Reported measurements

As measured, Cu0.9547Zn0.0453 is found to have an elastic constant C12 of 119.2 GPa.
TaC0.9 was studied experimentally, and its elastic constant C12 equals 90 GPa.
SiC (α, 298 K) was studied experimentally, and its elastic constant C12 equals 92 GPa.
As measured, ZnS (hexagonal, constant electric field, 298 K) is found to have an elastic constant C12 of 58.5 GPa.
As measured, PbSe (cubic) is found to have an elastic constant C12 of 19 GPa.
As measured, Pr (hexagonal, 298 K) is found to have an elastic constant C12 of 23 GPa.
Mo3Si (large uncertainty, ±60 GPa) was studied experimentally, and its elastic constant C12 equals 80 GPa.
As measured, Mg0.75Fe0.36Al1.90O4 (spinel (pleonaste)) is found to have an elastic constant C12 of 163.3 GPa.
LiNbO3 (trigonal, 298 K) was studied experimentally, and its elastic constant C12 equals 53 GPa.
As measured, Mg (P63/mmc, hcp, adiabatic, 300 K) is found to have an elastic constant C12 of 25.61 GPa.
NiCr2O4 (Fd-3m, spinel) was studied experimentally, and its elastic constant C12 equals 140 GPa.
Mo (Im-3m, bcc) was studied experimentally, and its elastic constant C12 equals 172.92 GPa.
Fe (Im-3m, bcc, 300 K) was studied experimentally, and its elastic constant C12 equals 139.8 GPa.
As measured, LiBr (Fm-3m, rocksalt) is found to have an elastic constant C12 of 18.7 GPa.
GaAs was studied experimentally, and its elastic constant C12 equals 54.8 GPa.
As measured, KCl (1023 K) is found to have an elastic constant C12 of 6.82 GPa.
As measured, FeS2 (Pa-3, pyrite, 298 K) is found to have an elastic constant C12 of 33.6 GPa.
As measured, Al (900 K) is found to have an elastic constant C12 of 53.92 GPa.
As measured, Al2O3 (298 K) is found to have an elastic constant C12 of 160 GPa.
As measured, NaClO3 (299 K) is found to have an elastic constant C12 of 13.9 GPa.
As measured, Ni (Fm-3m, fcc, 298 K) is found to have an elastic constant C12 of 147.3 GPa.
As measured, LiF (298 K) is found to have an elastic constant C12 of 46.32 GPa.
As measured, Ta (Im-3m, bcc, 298 K) is found to have an elastic constant C12 of 160.9 GPa.
As measured, MgSiO3 (R-3, ilmenite structure, 298 K) is found to have an elastic constant C12 of 168 GPa.